## Os (P63/mmc, hcp, 298 K)
Measured results
density: 22.4 g/cm³

## Gd2Pb(SiSe4)2 (trigonal, calculated from lattice parameters)
Measured results
density: 5.971 g/cm³

## BaFe3(AsO4)2(OH)5 (R-3m, dussertite, X-ray density)
Measured results
density: 4.09 g/cm³

## KAlSi2O6 (leucite (tetragonal))
Measured results
density: 2.47 g/cm³

## Gd (hexagonal, 298 K)
Measured results
density: 7.89 g/cm³

## S (290 K)
Measured results
density: 2.0522 g/cm³

## LiAlO2 (γ-NaAlO2 type)
Measured results
density: 2.56 g/cm³

## Ca3Mn(SO4)2(OH)6(H2O)3 (P-62c, despujolsite, X-ray density from cell)
Measured results
density: 2.54 g/cm³

## Na6W7O24(H2O)16 (triclinic, listed as specific gravity, 287 K)
Measured results
density: 3.987 g/cm³

## ErP
Measured results
density: 7.472 g/cm³

## ICl3
Measured results
density: 3.202 g/cm³

## LuC2 (I4/mmm, CaC2 type)
Measured results
density: 8.728 g/cm³

## TiSi2 (Fddd, X-ray density)
Measured results
density: 4.08 g/cm³

## Ru (hexagonal)
Measured results
density: 12.45 g/cm³

## CsI (cubic, Tl-doped)
Measured results
density: 4.51 g/cm³

## LiBeAs (P4/nmm, ZrSiS type)
Measured results
density: 3.41 g/cm³